- GaSb: heat of fusion (experimental) 58.2 kJ/mol
- P2O5: heat of fusion (experimental) 21.8 kJ/mol
- Cr (Im-3m, bcc): heat of fusion (experimental) 21 kJ/mol
- Cu2O (Pn-3m, cuprite): heat of fusion (experimental) 64.8 kJ/mol
- Co: heat of fusion (experimental) 15.23 kJ/mol
- P4: heat of fusion (experimental) 2.5 kJ/mol
- Al2O3: heat of fusion (experimental) 107.5 kJ/mol
- MgSO4 (I): heat of fusion (experimental) 14.6 kJ/mol
- Rn: heat of fusion (experimental) 3.347 kJ/mol
- Pd: heat of fusion (experimental) 16.69 kJ/mol
- Ho (cI): heat of fusion (experimental) 12.18 kJ/mol
- Bi2O3 (cubic): heat of fusion (experimental) 16.33 kJ/mol
- Ag (Fm-3m, fcc): heat of fusion (experimental) 11 kJ/mol
- SiO2 (Fd-3m, high cristobalite): heat of fusion (experimental) 9.581 kJ/mol
- Au: heat of fusion (experimental) 12.37 kJ/mol
- Kr (solid): heat of fusion (experimental) 1.638 kJ/mol
- Pt: heat of fusion (experimental) 21.66 kJ/mol
- Cu2Cd3: heat of fusion (experimental) 47.57 kJ/mol
- TlBi2: heat of fusion (experimental) 22.51 kJ/mol
- CaSO4: heat of fusion (experimental) 28 kJ/mol
- KI: heat of fusion (experimental) 24 kJ/mol
- TlNO3: heat of fusion (experimental) 9.6 kJ/mol
- VO2: heat of fusion (experimental) 56.94 kJ/mol
- Fe (Im-3m, δ, mean of three measurements): heat of fusion (experimental) 14 kJ/mol